- Na2S (experimental atomization energy per formula unit): cohesive energy (experimental) 204.7 kcal/mol
- Sr (Fm-3m, fcc, heat of sublimation): cohesive energy (experimental) 39.1 kcal/mol
- CuI (four-coordinate structure): cohesive energy (experimental) 123 kcal/mol
- Mg (heat of atomization at 25 C, 298 K): cohesive energy (experimental) 35.9 kcal/mol